Experimental results

formula, source, heat capacity [J/(mol K)]
Zn (historical 1819 measurement), measured, 25.4